{"formula": "Pr0.5Ca0.5MnO3 (CE-type, charge and orbital ordered, zero field)", "source": "experimental", "magnetic order": "antiferromagnetic"}